According to lab measurements, UCu5 has a density of 10.6 g/cm³.
In the laboratory, NaAl2(AlSi3O10)(OH)2 (C2/c, paragonite, 2M1 mica, 298 K) shows a density of 2.893 g/cm³.
According to lab measurements, Ag8SiS6 (cubic) has a density of 5.99 g/cm³.
In the laboratory, MgAlBO4 (sinhalite, brownish-green natural gem, highest values found) shows a density of 3.52 g/cm³.
According to lab measurements, Na4Ti2Si8O22(H2O)5 (penkvilksite) has a density of 2.58 g/cm³.
According to lab measurements, HfC (film, fcc) has a density of 12.7 g/cm³.
According to lab measurements, PbSO3 (orthorhombic, X-ray density from lattice parameters) has a density of 6.42 g/cm³.
In the laboratory, B4.3C shows a density of 2.52 g/cm³.
In the laboratory, Be (commercially pure, 293 K) shows a density of 1.8 g/cm³.
In the laboratory, TiO2 (P42/mnm, rutile, printed as relative density) shows a density of 4.24 g/cm³.
According to lab measurements, Pb3Sb8S15 (fuloppite, given as specific gravity) has a density of 5.23 g/cm³.
In the laboratory, Eu2O2S (hexagonal) shows a density of 7.04 g/cm³.
According to lab measurements, C (Fd-3m, diamond, from unit cell) has a density of 3.5158 g/cm³.
According to lab measurements, Cs (293 K) has a density of 1.88 g/cm³.
In the laboratory, FeSbS (P21/c, arsenopyrite type, 298 K) shows a density of 6.95 g/cm³.
According to lab measurements, Cu (99.9% pure) has a density of 8.9 g/cm³.